Experimental results

## Se (P21/c, α-monoclinic, for Se-Se)
Experimental results
bond length: 2.32 Å

## O2PtF6 (Ia-3, cubic, for Pt-F)
Experimental results
bond length: 1.82 Å

## YB12 (Fm-3m, UB12 type, within cubooctahedron, for B-B)
Experimental results
bond length: 1.809 Å

## PdCl2(SCl2)2 (P-1, for Pd-S)
Experimental results
bond length: 2.292 Å

## CrBr2 (distorted CdI2 type, four shorter bonds of 4+2 coordination, for Cr-Br)
Experimental results
bond length: 2.54 Å

## Am (Fm-3m, β, high-temperature phase, for Am-Am)
Experimental results
bond length: 3.46 Å

## La2CuO4 (shortest bond of Jahn-Teller distorted octahedron, for Cu-O)
Experimental results
bond length: 1.91 Å

## Fe2.25Si0.75O4 (Fd-3m, spinel, octahedral site, for Fe-O)
Experimental results
bond length: 2.114 Å

## HfI4 (shortest (terminal) of three M-X distances in the MX6 octahedron, for Hf-I)
Experimental results
bond length: 2.677 Å

## Cs3BAs2 (C2/c, for B-As)
Experimental results
bond length: 1.879 Å

## LaOF (fluorite structure, metal to anion, O and F not distinguished, for La-O/F)
Experimental results
bond length: 2.49 Å

## PtCl4(SCl2)2 (P21/c, for Pt-Cl)
Experimental results
bond length: 2.31 Å

## CuF2(H2O)2 (C2/m, for Cu-F, 298 K)
Experimental results
bond length: 1.898 Å

## Mo6Te8 (R-3, Chevrel phase, average of four intracluster distances, for Mo-Te)
Experimental results
bond length: 2.743 Å

## SbI3 (shorter of two Sb-I distances, for Sb-I)
Experimental results
bond length: 2.87 Å

## SrZnSi (P63/mmc, Ni2In type, for Zn-Si)
Experimental results
bond length: 2.48 Å

## GaF3 (for Ga-F)
Experimental results
bond length: 1.88 Å

## UB4 (three-dimensional B network, for B-B)
Experimental results
bond length: 1.7 Å

## Tl0.96Ba2Nd0.2Ca0.8Cu2O6.86 (apical Tl-O(2), for Tl-O)
Experimental results
bond length: 2.043 Å

## Os (P63/mmc, A3 (hcp), shorter of two near-neighbour distances, for Os-Os, 298 K)
Experimental results
bond length: 2.675 Å

## Ba2YCu3O6.5 (Cu(2)-O(2), plane copper site, for Cu-O)
Experimental results
bond length: 1.9366 Å

## Na2MnF5 (equatorial F, medium bond, second Mn site, for Mn-F)
Experimental results
bond length: 1.849 Å

## Ba8Pt4Er3O17.5 (Pm-3m, shortest Er-O, for Er-O)
Experimental results
bond length: 2.158 Å

## Cl2 (solid, intramolecular bond in solid, for Cl-Cl, 160 K)
Experimental results
bond length: 1.979 Å